- Zr: superconducting temperature (experimental) 0.49 K
- CeCoIn5: superconducting temperature (experimental) 2.2 K
- La2CuO4.065 (ceramic, electrochemically oxidized at 0.7 V, dried at room temperature; oxygen content from TGA; main phase, several transitions present): superconducting temperature (experimental) 45 K
- Ir3La7 (P63mc, D10_2): superconducting temperature (experimental) 2.2 K
- YBa2Cu2.79Mn0.21O6.92: superconducting temperature (experimental) 72 K
- BaGe3 (tI32, synthesized at 15 GPa and 1300 K): superconducting temperature (experimental) 6.5 K
- PdSb (P63/mmc, B8_1): superconducting temperature (experimental) 1.5 K
- KC8 (first stage, HOPG-based, average of 13 samples): superconducting temperature (experimental) 0.15 K
- Ti70Nb15Si15 (amorphous, before cold rolling): superconducting temperature (experimental) 4.6 K
- YC2 (I4/mmm, CaC2 type, body-centered tetragonal): superconducting temperature (experimental) 3.9 K
- KFe2As2: superconducting temperature (experimental) 3.8 K
- Zr5Re24 (I-43m, α-Mn type (χ phase)): superconducting temperature (experimental) 4.8 K